Reported measurements

By experiment, one obtains for NaBr (Fm-3m, rock salt, Hill average of room-temperature elastic constants, elastic, 298 K) a Debye temperature of 213.4 K.

By experiment, one obtains for V5Si3 (film, Bloch-Grüneisen fit with parallel resistor, resistivity) a Debye temperature of 345 K.